Na0.325Bi0.325Sr0.35TiO3 (ceramic, doped with 0.25% Nb) was studied experimentally, and its breakdown field equals 82 kV/cm.

Ba0.4Sr0.6TiO3 (ceramic, smallest grain size studied) was studied experimentally, and its breakdown field equals 243 kV/cm.

As measured, Bi0.376Na0.436Sr0.188Ti0.94Nb0.06O3 (ceramic) is found to have a breakdown field of 70 kV/cm.

Na0.1875Bi0.1875Ba0.625Ti0.5Zr0.5O3 (ceramic, 0.08 mm thick) was studied experimentally, and its breakdown field equals 660 kV/cm.

As measured, CaTiO3 (ceramic, undoped end member of Sm-doped series) is found to have a breakdown field of 429 kV/cm.

(Ba0.7Sr0.3)0.995Nd0.005Ti0.9975Mn0.0025O3 (ceramic, tetragonal perovskite, at 10 Hz, 298 K) was studied experimentally, and its breakdown field equals 77 kV/cm.

BN (film, 0.5 um film deposited on Cu at 900-1000 C, 298 K) was studied experimentally, and its breakdown field equals 1540 kV/cm.

As measured, Bi1.5Zn0.9Nb1.5O6.9 (film, cubic pyrochlore, at 10 kHz, about 150 nm thick) is found to have a breakdown field of 5100 kV/cm.

As measured, (Bi0.2Na0.2K0.2La0.2Sr0.2)TiO3 (ceramic, nanostructured ceramic) is found to have a breakdown field of 180 kV/cm.

As measured, BN (film, 0.5 um film deposited on Cu at 900-1000 C, 448 K) is found to have a breakdown field of 590 kV/cm.